Values from experiment

- CrB2 (load 1 N, 298 K): microindentation hardness (measured) 11 GPa
- Ni4B3 (298 K): microindentation hardness (measured) 15 GPa
- AgI (F-43m, sphalerite): microindentation hardness (measured) 0.065 GPa
- Ti3SiC2: microindentation hardness (measured) 4 GPa
- Zr0.2Ta0.2Ti0.2Nb0.2Hf0.2B2 (ceramic, load 1.96 N): microindentation hardness (measured) 20 GPa
- Pd5B2 (298 K): microindentation hardness (measured) 5.8 GPa
- V0.2Nb0.2Ta0.2Mo0.2W0.2C (ceramic, load 4.9 N): microindentation hardness (measured) 24 GPa
- MoSi2: microindentation hardness (measured) 13 GPa
- Cu2GeSe3 (298 K): microindentation hardness (measured) 3.9 GPa
- MoB2 (ceramic): microindentation hardness (measured) 12 GPa
- Fe (polycrystal, hot isostatically pressed nanopowder, grain size 1 um): microindentation hardness (measured) 2.3 GPa
- SiO2 ((1011) face, quartz, load 0.49 N): microindentation hardness (measured) 11 GPa